Measured properties

By experiment, one obtains for Si3N4 (ceramic, hot-pressed, typical value) a linear thermal expansion coefficient of 2.7 10⁻⁶/K. By experiment, one obtains for Pd (Fm-3m, fcc, 298 to 773 K) a linear thermal expansion coefficient of 12.82 10⁻⁶/K. By experiment, one obtains for InP (F-43m, zincblende, 300 K) a linear thermal expansion coefficient of 4.7 10⁻⁶/K. By experiment, one obtains for ZnSe (293 to 873 K) a linear thermal expansion coefficient of 8.57 10⁻⁶/K. By experiment, one obtains for SiO2 (quartz, along c, 313 K) a linear thermal expansion coefficient of 7.81 10⁻⁶/K. Measurements on Bi (room temperature or 0-100 C mean) yield a linear thermal expansion coefficient of 13.5 10⁻⁶/K. Measurements on Fe (ingot iron, commercial purity) yield a linear thermal expansion coefficient of 12.3 10⁻⁶/K. Measurements on Se (polycrystal, 273 to 373 K) yield a linear thermal expansion coefficient of 26 10⁻⁶/K. Measurements on BeAl2O4 (chrysoberyl, along c, 298 K) yield a linear thermal expansion coefficient of 5.58 10⁻⁶/K. Measurements on LiF yield a linear thermal expansion coefficient of 33.17 10⁻⁶/K. By experiment, one obtains for SiO2 (amorphous, fused silica ceramic) a linear thermal expansion coefficient of 0.54 10⁻⁶/K. By experiment, one obtains for Sn (white, 293 K) a linear thermal expansion coefficient of 21.9 10⁻⁶/K. Measurements on Lu2Si2O7 (thortveitite, type C, Ce-doped, along a) yield a linear thermal expansion coefficient of 6.3 10⁻⁶/K. By experiment, one obtains for Mg2Al4Si4.55Ge0.45O18 (hexagonal cordierite (indialite structure), average over axes, (2a+c)/3, 298 to 1083 K) a linear thermal expansion coefficient of 1.59 10⁻⁶/K. By experiment, one obtains for TlBr0.42I0.58 (Pm-3m, CsCl type) a linear thermal expansion coefficient of 60 10⁻⁶/K. Measurements on VB2 (1300 to 2300 K) yield a linear thermal expansion coefficient of 8.3 10⁻⁶/K. Measurements on Si (high purity, 300 K) yield a linear thermal expansion coefficient of 2.616 10⁻⁶/K. By experiment, one obtains for Rh (279 to 294 K) a linear thermal expansion coefficient of 8.9 10⁻⁶/K. By experiment, one obtains for BN (ceramic, 291 to 1255 K) a linear thermal expansion coefficient of 4.68 10⁻⁶/K. Measurements on Bi (in the basal plane, 133 K) yield a linear thermal expansion coefficient of 10.5 10⁻⁶/K. Measurements on Os (800 K) yield a linear thermal expansion coefficient of 6.5 10⁻⁶/K. Measurements on NbC (300 to 773 K) yield a linear thermal expansion coefficient of 6.25 10⁻⁶/K. Measurements on Ag2SO4(NH3)4 (P-421c, along c, 273 K) yield a linear thermal expansion coefficient of 24.2 10⁻⁶/K. Measurements on Fe2TiO5 (pseudobrookite, Cmcm setting, along b, 293 to 1293 K) yield a linear thermal expansion coefficient of 10.1 10⁻⁶/K. By experiment, one obtains for Cu (annealed) a linear thermal expansion coefficient of 17 10⁻⁶/K. By experiment, one obtains for LaCr0.9Ni0.1O3 (513 to 1273 K) a linear thermal expansion coefficient of 10.1 10⁻⁶/K. By experiment, one obtains for Mn (alpha) a linear thermal expansion coefficient of 22 10⁻⁶/K. By experiment, one obtains for RbBr (Fm-3m, rock-salt, 270 K) a linear thermal expansion coefficient of 36.98 10⁻⁶/K. Measurements on Ni3Al (Pm-3m, L1_2, smoothed values, 800 K) yield a linear thermal expansion coefficient of 15.2 10⁻⁶/K. By experiment, one obtains for Mo a linear thermal expansion coefficient of 5.29 10⁻⁶/K. Measurements on TiO2 (I41/amd, anatase, along c, 290.5 K) yield a linear thermal expansion coefficient of 6.6724 10⁻⁶/K. Measurements on Y3Al5O12 (Ia-3d, garnet, Nd-doped laser crystal, along [111], 273 to 523 K) yield a linear thermal expansion coefficient of 7.8 10⁻⁶/K.